- Al0.28Ga0.72As (derived from level crossings under pressure, with GaAs, GaAs's edge is higher, 8 K): size of the valence band offset (lab-measured) 0.11 eV
- GaN (film, GaN grown on AlN, MBE on SiC, with AlN): size of the valence band offset (lab-measured) 0.8 eV
- Zn0.85Mg0.15O (film, sputtered (Zn,Mg)O, with CuIn0.7Ga0.3Se2, CuIn0.7Ga0.3Se2's edge is higher): size of the valence band offset (lab-measured) 2.3 eV
- Ge ((100) face, Ge grown on (1x1)As GaAs at 425 C, with GaAs): size of the valence band offset (lab-measured) 0.54 eV
- (HfO2)0.215(Al2O3)0.785 (film on (-201) Ga2O3, with Ga2O3): size of the valence band offset (lab-measured) 0.33 eV
- AlAs (with GaAs, GaAs's edge is higher): size of the valence band offset (lab-measured) 0.56 eV
- AlAs (with Ge, Ge's edge is higher, 300 K): size of the valence band offset (lab-measured) 0.93 eV
- AlAs (amorphous Ge deposited on AlAs(110), with Ge): size of the valence band offset (lab-measured) 0.95 eV
- AlAs (with GaAs, GaAs's edge is higher, 300 K): size of the valence band offset (lab-measured) 0.44 eV
- CdS (amorphous Si on cleaved CdS, with Si, Si's edge is higher): size of the valence band offset (lab-measured) 1.55 eV
- CdTe (film, (100) face, average of two growth orders that differ by 0.17 eV, with ZnTe, ZnTe's edge is higher): size of the valence band offset (lab-measured) 0.067 eV
- In0.53Ga0.47As ((100) face, average value, with InP): size of the valence band offset (lab-measured) 0.34 eV
- AlSb (with GaSb, GaSb's edge is higher): size of the valence band offset (lab-measured) 0.45 eV
- GaSb (with Ge, Ge's edge is higher): size of the valence band offset (lab-measured) 0.21 eV
- GaAs (summary of experimental conduction and valence offsets, with AlAs, GaAs's edge is higher): size of the valence band offset (lab-measured) 0.45 eV
- InAs (with Ge): size of the valence band offset (lab-measured) 0.33 eV
- GdScO3 (amorphous, film, with Si, Si's edge is higher): size of the valence band offset (lab-measured) 2.5 eV
- In0.53Ga0.47As (near 0 K, lattice matched, with InP, In0.53Ga0.47As's edge is higher): size of the valence band offset (lab-measured) 0.36 eV
- AlAs (with Ge): size of the valence band offset (lab-measured) 0.86 eV
- Si (with SiO2, Si's edge is higher): size of the valence band offset (lab-measured) 4.1 eV
- SiC (4H, 8 degree miscut substrate, with MgO): size of the valence band offset (lab-measured) 3.65 eV
- AlAs (with GaAs, GaAs's edge is higher): size of the valence band offset (lab-measured) 0.42 eV
- Si (hydrogenated amorphous Si (a-Si:H) on crystalline Si; crystalline Si edge higher, with Si): size of the valence band offset (lab-measured) 0.46 eV
- GaAs ((100) face, GaAs 4x6 starting surface, Ge grown in As4, with Ge): size of the valence band offset (lab-measured) 0.44 eV
- CdTe (Ge overlayer on f substrate, with Ge, Ge's edge is higher): size of the valence band offset (lab-measured) 0.85 eV
- InAs (with GaSb): size of the valence band offset (lab-measured) 0.51 eV
- GaAs (with Al0.3Ga0.7As): size of the valence band offset (lab-measured) 0.18 eV
- ZnO (with ZnSe, ZnSe's edge is higher): size of the valence band offset (lab-measured) 0.9 eV
- InSb ((110) face, amorphous Si overlayer, with Si): size of the valence band offset (lab-measured) 0 eV
- InAs (Ge overlayer on f substrate, with Ge, Ge's edge is higher): size of the valence band offset (lab-measured) 0.33 eV
- ZnO (with GaN, GaN's edge is higher): size of the valence band offset (lab-measured) 0.8 eV
- AlN (listed as AlN/GaN, c-sapphire substrate, with GaN): size of the valence band offset (lab-measured) 0.57 eV